Experimental results

compound	melting point (measured) [°C]
Ni3Al (Pm-3m, L1_2)	1400
Al2S3 (wurtzite)	1127